Reported measurements

By experiment, one obtains for Fe (γ, for Zn, 1289 to 1425 K) an activation energy of diffusion of 274 kJ/mol. By experiment, one obtains for U (polycrystal, γ, for Cu, 1059 to 1312 K) an activation energy of diffusion of 100.7 kJ/mol. Measurements on Cu0.708Ni0.188Zn0.104 (polycrystal, for Zn, 1073 to 1313 K) yield an activation energy of diffusion of 199.7 kJ/mol. By experiment, one obtains for Ti (β, chemical interdiffusion, 0-10 at% V, for V, 1173 to 1573 K) an activation energy of diffusion of 173.5 kJ/mol. By experiment, one obtains for Fe (α, for V, 1058 to 1172 K) an activation energy of diffusion of 274 kJ/mol. Measurements on Fe0.889Si0.111 (for Fe, 1173 to 1373 K) yield an activation energy of diffusion of 212.3 kJ/mol. By experiment, one obtains for Fe (α, volume diffusion, for C, 623 to 1073 K) an activation energy of diffusion of 80.33 kJ/mol. Measurements on Fe0.2Pd0.8 (polycrystal, for Pd, 1373 to 1523 K) yield an activation energy of diffusion of 271.3 kJ/mol. Measurements on Na (polycrystal, for In, 293 to 363 K) yield an activation energy of diffusion of 48.73 kJ/mol. By experiment, one obtains for Cu (for Fe, 993 to 1333 K) an activation energy of diffusion of 213.32 kJ/mol. Measurements on Mo (for Cr, 1273 to 1423 K) yield an activation energy of diffusion of 342 kJ/mol. By experiment, one obtains for Li (for Ga, 389 to 446 K) an activation energy of diffusion of 54 kJ/mol.